Reported measurements

formula	density (lab-measured) [g/cm³]
BP (F-43m, zincblende)	2.97
RbCd4Ga5Se12 (hexagonal axes, rhombohedral, calculated from X-ray cell)	5.218
Ca2Al2Si3O10(OH)2 (Pma2, prehnite, calculated from X-ray cell)	2.91
MgCO3 (R-3c, magnesite, synthetic)	2.958
Al0.50Y3(Si0.50Al0.50)S7 (hexagonal, calculated from X-ray cell)	3.712
Ti (specific gravity relative to water, 291 K)	4.5
Gd (P63/mmc, hcp, 293 K)	7.86
Si (1273 K)	2.306
CeSi2 (X-ray density)	5.45
Na5K1.5Ca(Al6Si6O24)(SO4)(OH)0.5(H2O) (alloriite)	2.35
Gd3Sc2Ga3O12 (garnet, Nd-doped, 2e20 cm-3)	6.55
Ga (298 K)	5.913